Reported measurements

CaAl2Si2O8 (anorthite, 293 to 673 K) by measurement -> volume thermal expansion coefficient 15.1 10⁻⁶/K
Al2SiO5 (kyanite) by measurement -> volume thermal expansion coefficient 27.4 10⁻⁶/K
Bi (273 to 373 K) by measurement -> volume thermal expansion coefficient 40.3 10⁻⁶/K
MgSiO3 (perovskite, 77 to 298 K) by measurement -> volume thermal expansion coefficient 14.5 10⁻⁶/K
I2 (298 K) by measurement -> volume thermal expansion coefficient 279 10⁻⁶/K
GaAs (300 K) by measurement -> volume thermal expansion coefficient 17.2 10⁻⁶/K
Cu (solid at the melting point) by measurement -> volume thermal expansion coefficient 70 10⁻⁶/K
Ni (293 K) by measurement -> volume thermal expansion coefficient 38.1 10⁻⁶/K
Fe (austenite, austenite, same value given for 0 to 1.4% C, mean coefficient) by measurement -> volume thermal expansion coefficient 70 10⁻⁶/K
Ag (80 K) by measurement -> volume thermal expansion coefficient 38.4 10⁻⁶/K
Fe2SiO4 (olivine, 1073 K) by measurement -> volume thermal expansion coefficient 31 10⁻⁶/K
LaCl3 (P63/m, hexagonal, 323 to 423 K) by measurement -> volume thermal expansion coefficient 48 10⁻⁶/K
NaCl (600 K) by measurement -> volume thermal expansion coefficient 147 10⁻⁶/K
Fe2O3 by measurement -> volume thermal expansion coefficient 33 10⁻⁶/K
KCl (mean over a range from 273 K) by measurement -> volume thermal expansion coefficient 101 10⁻⁶/K
ZnAl2O4 (Fd-3m, spinel, zero-pressure value from high-pressure/high-temperature data) by measurement -> volume thermal expansion coefficient 31.2 10⁻⁶/K
FeS2 (pyrite, 293 to 673 K) by measurement -> volume thermal expansion coefficient 25.7 10⁻⁶/K
MnF2 (P42/mnm, rutile, 723 K) by measurement -> volume thermal expansion coefficient 34.3 10⁻⁶/K
Mn by measurement -> volume thermal expansion coefficient 63 10⁻⁶/K
PbO (P4/nmm, litharge (tetragonal, B10), 195 to 289 K) by measurement -> volume thermal expansion coefficient 55 10⁻⁶/K
Hf (298 K) by measurement -> volume thermal expansion coefficient 18 10⁻⁶/K
SbBr3 (78 to 194 K) by measurement -> volume thermal expansion coefficient 210 10⁻⁶/K
Al2SiO5 (andalusite, 293 to 673 K) by measurement -> volume thermal expansion coefficient 28.2 10⁻⁶/K
Cu (600 K) by measurement -> volume thermal expansion coefficient 57 10⁻⁶/K
Mg2Si2O6 (Pbca, orthoenstatite, 293 to 1357 K) by measurement -> volume thermal expansion coefficient 42.3 10⁻⁶/K
KBr (fcc, 300 K) by measurement -> volume thermal expansion coefficient 111 10⁻⁶/K
CsCl by measurement -> volume thermal expansion coefficient 136 10⁻⁶/K
Na2Fe(CN)5NO(H2O)2 (85 to 290 K) by measurement -> volume thermal expansion coefficient 113.8 10⁻⁶/K
Mg2SiO4 (β, 298 K) by measurement -> volume thermal expansion coefficient 20.6 10⁻⁶/K
MgSiO3 (Ca-poor pyroxene) by measurement -> volume thermal expansion coefficient 33 10⁻⁶/K
C (P63/mmc, graphite, approximate value, 298 K) by measurement -> volume thermal expansion coefficient 25 10⁻⁶/K
MgSiO3 (enstatite) by measurement -> volume thermal expansion coefficient 29 10⁻⁶/K